Measured properties

In the laboratory, InSb (ZnS type, to NaCl or NiAs type, coordination 4 to 6) shows a transition pressure of 2.1 GPa.

According to lab measurements, RbCl (Fm-3m, NaCl type, to CsCl structure, 293 to 473 K) has a transition pressure of 0.5394 GPa.

In the laboratory, YTe (Fm-3m, NaCl type, to CsCl type (coordination 6 to 8)) shows a transition pressure of 14 GPa.

According to lab measurements, HoDyYGdTb (Sm-type, to dhcp, onset on compression) has a transition pressure of 26.7 GPa.

In the laboratory, BaFe1.39Cr0.61As2 (I4/mmm, ThCr2Si2 type tetragonal, to collapsed tetragonal, 298 K) shows a transition pressure of 20.3 GPa.

In the laboratory, TiO2 (P42/mnm, rutile, to high-pressure phase, under shock loading, single shot, along [100]) shows a transition pressure of 14 GPa.

In the laboratory, Bi (on the Hugoniot) shows a transition pressure of 2.55 GPa.

In the laboratory, AlSb (F-43m, zincblende, to orthorhombic structure) shows a transition pressure of 7.7 GPa.

In the laboratory, CaAl2Si2O8 (P-1, anorthite, P-1, to I-1 structure, first-order, highly ordered (Qod = 0.92)) shows a transition pressure of 2.61 GPa.

In the laboratory, GaP (F-43m, zincblende) shows a transition pressure of 21.5 GPa.

According to lab measurements, Ti (to gamma, 300 K) has a transition pressure of 110 GPa.

According to lab measurements, CuFeO2 (delafossite, to monoclinic C2/c structure) has a transition pressure of 18 GPa.

According to lab measurements, FePO4 (P3121, berlinite, approximate, static compression, to orthorhombic Cmcm and disordered phase) has a transition pressure of 3 GPa.

According to lab measurements, HgTe (Cmcm, to site-disordered bcc, on pressure increase, 298 K) has a transition pressure of 28 GPa.

According to lab measurements, KBr (Fm-3m, NaCl type, to CsCl type) has a transition pressure of 1.75 GPa.

According to lab measurements, InN (P63mc, wurtzite, to rock-salt) has a transition pressure of 12.1 GPa.

In the laboratory, KCN (III, to IV, 403 K) shows a transition pressure of 4.0109 GPa.

According to lab measurements, Na2S (Pnma, anticottunite, to Ni2In type) has a transition pressure of 16 GPa.

In the laboratory, ZnO (P63mc, wurtzite, to rocksalt, bulk) shows a transition pressure of 9.9 GPa.

According to lab measurements, Y (P63/mmc, dhcp, to fcc) has a transition pressure of 39 GPa.

According to lab measurements, Zn(IO3)2 (monoclinic, approximate, first subtle transition on compression, 298 K) has a transition pressure of 3 GPa.

According to lab measurements, As (R-3m, A7 rh(2), to simple cubic sc(1), 298 K) has a transition pressure of 25 GPa.

According to lab measurements, Al2O3 (R-3c, corundum, to Rh2O3(II) structure, approximate, 1000 K) has a transition pressure of 100 GPa.

In the laboratory, AlN (P63mc, wurtzite, to rock-salt, on uploading) shows a transition pressure of 22.9 GPa.